## Ga2O3 (β, octahedral Ga site, for Ga-O)
Experimental results
bond length: 1.993 Å

## Sn3(PO4)2 (mean, 3-coordinate Sn, for Sn-O)
Experimental results
bond length: 2.15 Å

## BaUO3 (perovskite, for Ba-O)
Experimental results
bond length: 3.11 Å

## Ca3Cr2Si3O12 (Ia-3d, garnet, tetrahedral Z site, for Si-O)
Experimental results
bond length: 1.643 Å

## FeSiO3 (orthopyroxene, mean over M1 octahedral site, for Fe-O)
Experimental results
bond length: 2.145 Å

## IrSb3 (Im-3, skutterudite, shorter edge of rectangular anion ring, for Sb-Sb, 298 K)
Experimental results
bond length: 2.85 Å

## LiI (six-coordinate structure, for Li-I)
Experimental results
bond length: 3 Å

## BaSrFe4O8 (P-31m, powder, BaCaFe4O8 type, for Sr-O)
Experimental results
bond length: 2.6 Å

## FePO4 (heterosite (delithiated olivine), average Fe-O length, for Fe-O)
Experimental results
bond length: 2.04 Å

## Kr (Fm-3m, fcc, for Kr-Kr, 77.3 K)
Experimental results
bond length: 4.06 Å

## Mn5O8 (Mn2+(3) site, trigonal prism, shortest bond, for Mn-O)
Experimental results
bond length: 2.047 Å

## BN (P63mc, wurtzite, mean of 4 bonds, for B-N)
Experimental results
bond length: 1.57 Å

## RbAl(SO4)2(H2O)12 (α-alum, Rb to six water molecules, for Rb-O)
Experimental results
bond length: 3.07 Å

## AgF2 (Pbca, orthorhombic, shorter of two distances, for Ag-F)
Experimental results
bond length: 2.07 Å

## PBr7 (longer bond of Br3- anion in PBr4+ Br3-, for Br-Br)
Experimental results
bond length: 2.91 Å

## (NbSe4)10I3 (P4/mcc, tetragonal, iodine on 00z axis, four Se neighbours, for I-Se)
Experimental results
bond length: 3.272 Å

## Cu2O(SO4) (equatorial Cu-O in elongated CuO6 octahedron, for Cu-O)
Experimental results
bond length: 1.97 Å

## FeNb3S6 (P6322, ordered 2s-NbS2 type, Nb(1) site, for Nb-S)
Experimental results
bond length: 2.47 Å

## As2(SO4)3 (bridging oxygen, for S-O)
Experimental results
bond length: 1.54 Å

## Cs2Ba(O3)4(NH3)2 (one of two inequivalent O-O bonds, for O-O)
Experimental results
bond length: 1.337 Å

## In2O3 (Ia-3, C-type rare-earth oxide (bixbyite), In site 2, shortest of three distances, for In-O)
Experimental results
bond length: 2.13 Å

## AlN (cubic, for Al-N, 300 K)
Experimental results
bond length: 1.9 Å

## CsCl (for Cs-Cl)
Experimental results
bond length: 3.571 Å

## Mn4Nb2O9 (P-3c1, Nb-O(2), shortest Nb-O distance, for Nb-O, 298 K)
Experimental results
bond length: 1.85 Å

## P (black phosphorus, in-plane bond within a puckered layer, for P-P)
Experimental results
bond length: 2.224 Å

## PrOF (CaF2 type, for Pr-(O,F))
Experimental results
bond length: 2.444 Å

## NiAs (NiAs type, for Ni-As)
Experimental results
bond length: 2.43 Å

## GaTeCl (Pnnm, orthorhombic, for Ga-Cl)
Experimental results
bond length: 2.182 Å

## Fe3(PO4)2(H2O)4 (ludlamite, water H2O(5), second H, for O-H, 4.2 K)
Experimental results
bond length: 0.97 Å

## Mn2GeO4 (Imma, β, modified spinel, mean, for Mn-O)
Experimental results
bond length: 2.189 Å

## SbCl4F (shorter of the listed distances for this pair, for Sb-Cl)
Experimental results
bond length: 2.25 Å

## YBa2Cu3O7 (for Y-O)
Experimental results
bond length: 2.4 Å